When TbCo4B is measured, the saturation moment per atom is 0.833 μB. Researchers measured Fe (bulk crystalline) and found that its saturation moment per atom is 2.22 μB.